| formula | density [g/cm³], lab-measured |
|---|---|
| ZnS (CVD material) | 4.08 |
| SiC (ceramic, 6H + 15R, hot-pressed) | 3.22 |
| GdCr3S6 (orthorhombic) | 4.53 |
| Ca5Si6O16(OH)2(H2O)7 (Fdd2, 14 Å tobermorite, plombièrite-4O (MDO1)) | 2.278 |
| Hg3Tl4As8Sb2S20 (vrbaite) | 5.3 |
| CdSO4(H2O)2.67 | 3.09 |
| (H3O)4Ca2(UO2)2(PO4)4(H2O)5 (pseudo-autunite) | 3.28 |
| Ti (commercially pure, grade 1) | 4.5 |
| MnAl2O4 (Fd-3m, spinel) | 4.04 |
| Na2SO4 (Fddd, thenardite) | 2.7 |
| Ta2Os3 (approximate) | 19.7 |
| Cu3(MoO4)2(OH)2 (P21/c, lindgrenite, calculated from measured unit cell) | 4.29 |